Reported measurements

Ba4.2Sm9.2Ti18O54 (ceramic, at 3.5 GHz) was studied experimentally, and its static permittivity equals 83.
As measured, Ca4Ta2O9 (ceramic, at microwave frequency) is found to have a static permittivity of 22.
As measured, BN (ceramic) is found to have a static permittivity of 3.6.
CdCr2Se4 (80 K) was studied experimentally, and its static permittivity equals 15.
As measured, TiO2 (ceramic, at 1 MHz, 253 K) is found to have a static permittivity of 102.
As measured, CdS (hexagonal, clamped (constant strain), along a) is found to have a static permittivity of 9.
As measured, CsBr (at 1 MHz, 298 K) is found to have a static permittivity of 6.5.
As measured, BaTi4O9 (ceramic, at 1 MHz, 253 K) is found to have a static permittivity of 33.
As measured, SiO2 (quartz, high frequency, 298 K) is found to have a static permittivity of 4.4.
Ba0.7Sr0.3TiO3 (film, 40 nm thick film, Pt electrodes) was studied experimentally, and its static permittivity equals 450.
As measured, AlN (bulk, average over orientations) is found to have a static permittivity of 8.9.
As measured, UO2 (approximate) is found to have a static permittivity of 22.